formula & method & linear thermal expansion coefficient [10⁻⁶/K] \\
\hline
SiC (β) & experiment & 3.8 \\
CoAl2O4 (spinel, 1073 K) & experiment & 8.7 \\